formula & method & band gap [eV] \\
\hline
Ga0.73In0.27P (at direct-indirect crossover, read from the measured composition trend, electroluminescence) & experiment & 2.3 \\
AgI (F-43m, γ (zincblende), liquid-helium temperature where available) & experiment & 2.9 \\
SiC (R3m, 21R, indirect, exciton energy gap, free-exciton binding energy not added, low temperature, optical absorption and luminescence) & experiment & 2.9 \\
CdIn2S4 (Fd-3m, spinel, indirect, allowed, optical, 300 K) & experiment & 2.3 \\
MnO (rocksalt) & experiment & 3.2 \\
GaP (indirect, 77 K) & experiment & 2.3 \\
Ag2HgSnS4 (orthorhombic, 77 K) & experiment & 1.4 \\
AgAlSnSe4 (tetragonal) & experiment & 1.6 \\
SbSI (indirect, microrods) & experiment & 1.8 \\
K3Sb (p-type photocathode) & experiment & 1.4 \\
InSb (direct, at zone centre, estimated for 0 K, 0 K) & experiment & 0.2 \\
PbTe (low temperature) & experiment & 0.2 \\
Ne (solid, 0 K) & experiment & 21.7 \\
SnS (α, herzenbergite, bulk) & experiment & 1.1 \\
(NbSe4)10I3 (Peierls gap 2Δ of the charge-density-wave state) & experiment & 0.3 \\
ZnO (P63mc, wurtzite, approximate value, 120 K) & experiment & 3.4 \\
ZnSnSb2 (F-43m, sphalerite, 298 K) & experiment & 0.4 \\
Ga2O3 (β, monoclinic) & experiment & 4.5 \\
ZnS (direct, 0 K) & experiment & 3.8 \\
Fe2O3 (α (hematite)) & experiment & 2.1 \\
Fe2O3 (varies somewhat with preparation of electrode material) & experiment & 2.2 \\
AlAs (F-43m, zincblende, indirect, excitonic gap, photoluminescence, 300 K) & experiment & 2.2 \\
CuInS2 (film, solar cell absorber) & experiment & 1.5 \\
RbF (approximate value) & experiment & 10.0 \\